formula & method & linear thermal expansion coefficient [10⁻⁶/K] \\
\hline
V (100 K) & experiment & 5.1 \\
Lu (polycrystal, polycrystalline average calculated from measured single-crystal expansion, 600 K) & experiment & 12 \\